[experimental] SmFeO3 (orthoferrite, weak net moment): saturation magnetisation = 0.0084 T
[experimental] Ni0.5Fe0.5 (polycrystal, nominal 50% Ni, 25 um ribbon): saturation magnetisation = 1.6 T
[experimental] Y2CaFe4.5V0.5O12 (garnet): saturation magnetisation = 0.0905 T
[experimental] Fe7S8 (monoclinic pyrrhotite, approximate): saturation magnetisation = 0.101 T
[experimental] Sm0.4Lu0.5Y1.2Ca0.9Ge0.9Fe4.1O12 (Ia-3d, film, garnet): saturation magnetisation = 0.033 T
[experimental] Co (film, sputtered): saturation magnetisation = 1.759 T
[experimental] TmFeO3 (orthorhombically distorted perovskite): saturation magnetisation = 0.014 T
[experimental] Co95Zr5 (amorphous, film, sputtered, field annealed, 298 K): saturation magnetisation = 1.5 T
[experimental] Fe80B20 (amorphous, 298 K): saturation magnetisation = 1.6 T
[experimental] Y2Fe14B (tetragonal R2Fe14B, 293 K): saturation magnetisation = 1.38 T
[experimental] Y2Fe17C3: saturation magnetisation = 1.26 T
[experimental] Fe (electromagnetic soft iron, 298 K): saturation magnetisation = 2.15 T
[experimental] EuS (low temperature, T to 0 K): saturation magnetisation = 1.488 T
[experimental] BaFe12O19 (saturation flux density, typical permanent magnet material, 298 K): saturation magnetisation = 0.41 T
[experimental] Mn0.5Zn0.5Fe2O4 (ceramic, sintered ferrite core): saturation magnetisation = 0.25 T
[experimental] Ba3Zn2Fe24O41 (Z-type, 298 K): saturation magnetisation = 0.39 T